Experimental results

compound & method & defect level below the conduction band [meV] \\
\hline
Si (donor, ground state 1s(A1), for Sb) & experiment & 43 \\
Si (donor, approximate, for P) & experiment & 44 \\
ZnSe (F-43m, zincblende, donor, Zn site, 1s ground state, for Al) & experiment & 26 \\
CdS (donor, interstitial Li, for Li) & experiment & 28 \\
ZnO (donor, for H) & experiment & 44 \\
Ge (double donor, singly ionised state D+ (+/++), substitutional, for S) & experiment & 590 \\
Ga0.83In0.17P (donor, indirect-gap composition, for S) & experiment & 99 \\
Si (donor, for P) & experiment & 46 \\
Si (donor, low concentration, for P) & experiment & 45 \\
Si (substitutional double donor, singly ionised state D+ (+/++), for Te) & experiment & 411 \\
Si (donor, ground-state ionization energy, for P) & experiment & 45 \\
SiC (P63mc, 6H, donor, hexagonal (h) site, for N) & experiment & 81 \\
Si (double donor, neutral Te0 (B-center), excited-state offset from effective-mass theory added, for Te, 5 K) & experiment & 199 \\
SiC (P63mc, 4H, donor, hexagonal site, for N) & experiment & 42 \\
SiC (6H, donor, cubic site, for N) & experiment & 125 \\
Al0.14Ga0.86As (film, apparent thermal emission activation energy, Se-doped MOVPE layer, for EL2) & experiment & 930 \\